Values from experiment

composition & method & diffusion coefficient [cm²/s] \\
\hline
Cu0.806Sb0.194 (polycrystal, δ, for Cu, 663 K) & experiment & 4e-10 \\
Ge (for Li, 1073 K) & experiment & 1.9e-05 \\
Fe2O3 (approximate preliminary value, about 1 atm O2, for S, 1473 K) & experiment & 2.1e-13 \\
Pb (for Pb, 531 K) & experiment & 1.3e-11 \\
SiC (for Ga, 2573 K) & experiment & 3e-12 \\
Ge (for Al, 1123 K) & experiment & 3e-13 \\
V37.5Zr7.5Ti55 (ternary interdiffusion, main coefficient, Ti as solvent, solvent-fixed frame, for V, 1073 K) & experiment & 1.6e-11 \\
Cr9.2Ni79Co11.8 (fcc, ternary interdiffusion, main coefficient, Co as solvent, solvent-fixed frame, for Ni, 1573 K) & experiment & 7.4e-10 \\
Si (intrinsic diffusion, for P, 1173 K) & experiment & 6.7e-16 \\
Ti (Im-3m, β, for Ti, 1184.15 K) & experiment & 9.59e-10 \\
Ag (for O, 1033 K) & experiment & 1.5e-05 \\
SiO2 (amorphous, film, for P, 1473 K) & experiment & 2e-16 \\
Fe (Im-3m, polycrystal, α, ferromagnetic, for Nb, 993 K) & experiment & 1e-12 \\
SiO2 (amorphous, Ilmenau fused quartz, volume diffusion, for Na, 1273 K) & experiment & 7.2e-06 \\
Si (for Si, 1429 K) & experiment & 7e-15 \\
AgBr (0.6-1 mol% Pb, for Pb, 472 K) & experiment & 1e-09 \\
C (Fd-3m, diamond, effective, type Ib with 2e19 cm-3 nitrogen, for D, 1023 K) & experiment & 1.4e-14 \\
Zr (α, for Fe, 891 K) & experiment & 3.59e-09 \\
Si (for Ga, 1373 K) & experiment & 1.7e-13 \\
Fe (fcc, for C, 1273 K) & experiment & 3e-07 \\
Fe (Im-3m, α, dilute solid solution, for Cu, 1073 K) & experiment & 1.1e-12 \\
Ni (polycrystal, undeformed, through the grain (volume), for Sn, 1073 K) & experiment & 4.8e-13 \\
K0.0049Na0.9951 (polycrystal, for Na, 273 K) & experiment & 1.81e-09 \\
GaAs (for Hg, 1273 K) & experiment & 5e-14 \\